GaAs (F-43m, zinc blende, 0 K) by measurement -> electron mass 0.067 m_e
AlAs (zincblende, X valley, transverse, 300 K) by measurement -> electron mass 0.19 m_e
AlAs (zincblende, X valley, longitudinal, 300 K) by measurement -> electron mass 1.1 m_e
InAs (300 K) by measurement -> electron mass 0.0213 m_e
PbS (Fm-3m, cubic, transverse) by measurement -> electron mass 0.08 m_e
GaSb (F-43m, zincblende, 300 K) by measurement -> electron mass 0.045 m_e
Sn (Fd-3m, α, density-of-states) by measurement -> electron mass 0.02 m_e
Ge (300 K) by measurement -> electron mass 0.22 m_e
Ag2Se (in equilibrium with silver) by measurement -> electron mass 0.19 m_e
Mg2Si0.8Sn0.2 (1.7e+20 carriers per cm³, density-of-states, from Sommerfeld coefficient, Sb-doped (y = 0.01)) by measurement -> electron mass 0.93 m_e
PbTe (n-type, heavy cyclotron mass for B along <111>, at 224 meV photon energy (about 217 T), raised by non-parabolicity, 7 to 19 K) by measurement -> electron mass 0.112 m_e
CuI (cubic (Td)) by measurement -> electron mass 0.3 m_e